Experiment gives Ca10(PO4)6(OH)2 (apatite, 298 K) a standard entropy of 781 J/(mol K). Experiments find that HgI2 (298 K) has a standard entropy of 181 J/(mol K).